Reported measurements

## KAl2(AlSi3)O10(OH)2 (P3112, muscovite-3T, mean over tetrahedral site T(1), about Si0.62Al0.38, for (Si,Al)-O)
Experimental results
bond length: 1.67 Å